## Nb3Ge (Pm-3n, A15)
Experimental results
unit cell: a = 5.13 Å

## Sr0.5Sm0.5CoO3 (powder, orthorhombic, nominal oxygen content)
Experimental results
unit cell: a = 5.37 Å, b = 5.39 Å, c = 7.6 Å